{"formula": "KNb8O13F (F content approximate)", "source": "measured", "unit cell": "a = 9.33 Å, b = 10.28 Å, c = 5.94 Å"}
{"formula": "Li5TiAs3 (Fm-3m, fluorite type)", "source": "measured", "unit cell": "a = 6.14 Å"}
{"formula": "USb (Fm-3m, NaCl type)", "source": "measured", "unit cell": "a = 6.19 Å"}
{"formula": "ZnGa2S4 (defect chalcopyrite, structure assignment uncertain, 298 K)", "source": "measured", "unit cell": "a = 5.27 Å, c = 10.44 Å"}
{"formula": "InP (F-43m, zincblende, undoped or low-doped, mean of several measurements, 300 K)", "source": "measured", "unit cell": "a = 5.87 Å"}
{"formula": "ThSi (FeB type)", "source": "measured", "unit cell": "a = 5.9 Å, b = 7.88 Å, c = 4.15 Å"}
{"formula": "AuZn (Pm-3m, CsCl type)", "source": "measured", "unit cell": "a = 3.15 Å"}
{"formula": "Pr(Pr0.03Fe0.87W0.10)12 (I4/mmm, ThMn12 type)", "source": "measured", "unit cell": "a = 8.62 Å, c = 4.8 Å"}